## InAs (for Zn, 873 to 1073 K)
Measured results
activation energy of diffusion: 0.965 eV

## Si (below 200 C, for Fe)
Measured results
activation energy of diffusion: 0.84 eV